Ag₂CdGeS₄ is a semiconductor whose forbidden gap is about 2.32 eV. Gallium(II) sulfide has a 2.5 eV forbidden gap.